Fe2O3 (R-3c, α, pure) by measurement -> band gap 2.2 eV
SrS (face-centred cubic) by measurement -> band gap 4.3 eV
InBi0.04Sb0.96 (film, extrapolated to 0 K, thermal gap, epilayer on GaAs, intrinsic carrier density fit, 0 K) by measurement -> band gap 0.2 eV
Ca0.5La0.5TaO1.5N1.5 (perovskite) by measurement -> band gap 2.2 eV
InP (near 0 K) by measurement -> band gap 1.4 eV
B (thermal gap from intrinsic conductivity, resistance vs temperature, 800 to 1000 K) by measurement -> band gap 1.6 eV
GaAs (direct, 298 K) by measurement -> band gap 1.4 eV
LiZnP by measurement -> band gap 2.0 eV
U3F12(H2O) (Cm) by measurement -> band gap 3.8 eV
GaSb (thermal gap, extrapolated to 0 K) by measurement -> band gap 0.8 eV
GaAs (direct) by measurement -> band gap 1.5 eV
SiC (P63mc, 6H, 300 K) by measurement -> band gap 3.0 eV
SnTe (Fm-3m, cubic) by measurement -> band gap 0.2 eV
SnO2 (approximate, weak absorption at edge) by measurement -> band gap 3.6 eV
Rb2Hg6Se7 (298 K) by measurement -> band gap 1.1 eV
OsSi (approximate, from high-temperature resistivity, electrical resistivity) by measurement -> band gap 0.3 eV
PbSe (direct, 300 K) by measurement -> band gap 0.3 eV
GaAs (direct, E(0) from fit to temperature dependence, spectral ellipsometry, 0 K) by measurement -> band gap 1.5 eV
WSe2 (indirect, bulk) by measurement -> band gap 1.2 eV
ZnO (zero-temperature limit, 0 K) by measurement -> band gap 3.4 eV
BeO (ground-state structure, not zinc-blende) by measurement -> band gap 10.6 eV
BeO by measurement -> band gap 10.6 eV
CdS (P63mc, wurtzite) by measurement -> band gap 2.5 eV
GaP (F-43m, zincblende, indirect, 4 K) by measurement -> band gap 2.4 eV
InSb (value at 0 K, approximate, photoconduction spectral dependence, 0 K) by measurement -> band gap 0.2 eV
In0.73Ga0.27As0.58P0.42 (film, n-type, LPE, 300 K) by measurement -> band gap 1.0 eV
TiO2 (I41/amd, anatase, bulk, approximate) by measurement -> band gap 3.2 eV
Sb2Se3 (direct, approximate value) by measurement -> band gap 1.2 eV
Si (0 K value from fit to temperature dependence, 0 K) by measurement -> band gap 1.2 eV
Fe2O3 (hematite) by measurement -> band gap 2.2 eV
Al0.32Ga0.68As by measurement -> band gap 1.8 eV
InAs (77 K) by measurement -> band gap 0.4 eV